Values from experiment

Task: give the experimental result for K2SiF6 (hieratite, cubic, specific gravity of mineral).
Answer: density 2.7 g/cm³